Values from experiment

compound	activation energy of ionic conduction (measured) [meV]
La0.98Sr0.02F2.98 (film, DC conductivity, from ln(sigma T) vs 1/T, for F, 300 to 570 K)	515